Measured properties

Q: What piezoelectric coefficient e36 has been measured for KH2PO4 (133 K)?
A: 1.6 C/m².